Experimental results

Experiment gives ZnSnAs2 (F-43m, sphalerite) a unit cell of a = 5.85 Å.
Experiment gives CaHPO4(H2O)2 (brushite) a unit cell of a = 6.36 Å, b = 15.18 Å, c = 5.81 Å.